In the laboratory, SiC (3C, donor, optical photoionization threshold, p-type, for V) shows a defect level above the valence band of 1.7 eV. In the laboratory, Si (donor, interstitial, for Fe) shows a defect level above the valence band of 0.39 eV. According to lab measurements, Ge (acceptor, upper level of double acceptor, quenched-in, tentative assignment, for divacancy) has a defect level above the valence band of 0.2 eV. According to lab measurements, Ge (acceptor, low concentration, for Pt) has a defect level above the valence band of 0.5 eV. According to lab measurements, Si (donor, for Fe-Au pair) has a defect level above the valence band of 0.43 eV. According to lab measurements, GaAs (acceptor, Ga site, for Zn) has a defect level above the valence band of 0.032 eV. According to lab measurements, Ge (acceptor, first level, for Cu) has a defect level above the valence band of 0.04 eV. According to lab measurements, GaP (acceptor, for Si) has a defect level above the valence band of 0.203 eV. In the laboratory, Si (donor, after electron irradiation, p-type, for substitutional C-Si interstitial complex) shows a defect level above the valence band of 0.3 eV. According to lab measurements, Si (acceptor, X centre (acceptor-carbon complex), for Tl-C complex) has a defect level above the valence band of 0.18 eV. According to lab measurements, Si (donor level, for Sn-vacancy pair) has a defect level above the valence band of 0.066 eV. According to lab measurements, Ge (second acceptor level, Zn-/Zn2-, for Zn) has a defect level above the valence band of 0.09 eV.